When CaF2 (film, nominal value for optical coatings) is measured, the refractive index is 1.43.